Laboratory data

In the laboratory, GaP (at 8330 nm) shows a refractive index of 3.
In the laboratory, Ca2B6O11(H2O)5 (at 687 nm, colemanite, least principal value) shows a refractive index of 1.6.
In the laboratory, Ba(UO2)2(PO4)2(H2O)10 (at 589 nm, uranocircite II, least principal value) shows a refractive index of 1.6.
According to lab measurements, CaSrV2O7(H2O)3 (at 589 nm, delrioite, middle principal value) has a refractive index of 1.8.